Si (at 436 nm) by measurement -> refractive index 4.79